Consider K2Ag2GeSe4, which has a band gap of 2.0 eV.

K2Cu2GeS4 is a semiconductor with a band gap of around 2.3 eV.